According to lab measurements, ZnO (P63mc, wurtzite) has a band gap of 3.4 eV.
According to lab measurements, GaN (P63mc, wurtzite, direct, optical absorption, 298 K) has a band gap of 3.4 eV.
In the laboratory, In0.83Al0.17N (P63mc, film, wurtzite, corrected to zero carrier density (Burstein-Moss shift and renormalization), spectroscopic ellipsometry, 298 K) shows a band gap of 1.1 eV.
According to lab measurements, MoO3 has a band gap of 2.9 eV.
According to lab measurements, ZnSiAs2 has a band gap of 1.6 eV.
In the laboratory, CsF shows a band gap of 10.0 eV.
In the laboratory, InP (direct) shows a band gap of 1.4 eV.
According to lab measurements, GaAs (direct, optical spectra) has a band gap of 1.6 eV.
According to lab measurements, SbTaO4 (powder) has a band gap of 3.7 eV.
In the laboratory, YH3 shows a band gap of 2.5 eV.
According to lab measurements, InP has a band gap of 1.4 eV.
According to lab measurements, AlSb (indirect) has a band gap of 1.7 eV.
In the laboratory, SiC (F-43m, 3C, indirect, exciton energy gap (exciton binding energy not added), low temperature, optical absorption and luminescence) shows a band gap of 2.4 eV.
According to lab measurements, Cs2ZnGe3Se8 (orthorhombic) has a band gap of 2.3 eV.
According to lab measurements, SiO2 (amorphous, film) has a band gap of 8.9 eV.
According to lab measurements, NiS2 (Pa-3, pyrite) has a band gap of 0.4 eV.
According to lab measurements, YBa2Cu3O6.1 (thermal gap, twice the intrinsic conductivity slope above 500 C; approximate oxygen content, high-temperature conductivity) has a band gap of 1.2 eV.
In the laboratory, PbSe (approximate) shows a band gap of 0.3 eV.
According to lab measurements, GaN (wurtzite, direct, 300 K) has a band gap of 3.4 eV.
According to lab measurements, Zn0.83Mg0.17O (film, sputtered film) has a band gap of 3.6 eV.
According to lab measurements, BN (h-BN) has a band gap of 6.0 eV.
In the laboratory, CuInGeSe4 (tetragonal) shows a band gap of 1.3 eV.
In the laboratory, Cu2O (direct, dipole-forbidden; yellow exciton series limit, exciton absorption series) shows a band gap of 2.2 eV.
According to lab measurements, Cd0.8Zn0.2Te (300 K) has a band gap of 1.6 eV.
In the laboratory, AgGaSe2 (chalcopyrite) shows a band gap of 1.8 eV.
According to lab measurements, ZnSe (direct, low temperature) has a band gap of 2.8 eV.
In the laboratory, Al0.51In0.49P shows a band gap of 2.5 eV.
In the laboratory, Bi2Te3 (indirect, 298 K) shows a band gap of 0.1 eV.
In the laboratory, Hg3Te2Br2 (cubic) shows a band gap of 2.7 eV.
According to lab measurements, C (amorphous, film, diamond-like carbon, magnetron sputtered at 200 W) has a band gap of 2.0 eV.
In the laboratory, AgInS2 (direct, 298 K) shows a band gap of 1.8 eV.
In the laboratory, ZnS (F-43m, zincblende, direct, 300 K) shows a band gap of 3.7 eV.